In the laboratory, ZnS (F-43m, sphalerite, 313 K) shows a linear thermal expansion coefficient of 6.7 10⁻⁶/K.